Experimental results

[experimental] GaAs (n-type, thick Ga, with Ga): Schottky barrier for electrons = 0.99 eV
[experimental] Si (n-type, lightly doped, with PtSi): Schottky barrier for electrons = 0.85 eV